Reported measurements

By experiment, one obtains for MgAl2O4 (adiabatic) a bulk modulus of 196.9 GPa.